Laboratory data

TmNiAl (P-62m, powder, Fe2P type) by measurement -> Curie-Weiss temperature -11 K
Tb0.6Gd0.4Al2 by measurement -> Curie-Weiss temperature 130 K
UO2Cl by measurement -> Curie-Weiss temperature -95 K
EuZn13 (Fm-3c, NaZn13 type) by measurement -> Curie-Weiss temperature 18 K
Pb0.97Mn0.03Se (Curie-Weiss fit with diamagnetic host term) by measurement -> Curie-Weiss temperature -3 K
ZnMnCrO4 (spinel) by measurement -> Curie-Weiss temperature -278 K
Pd0.56In0.44 (Curie-Weiss fit with added temperature-independent term) by measurement -> Curie-Weiss temperature 0 K
KO2 (IV) by measurement -> Curie-Weiss temperature 2.3 K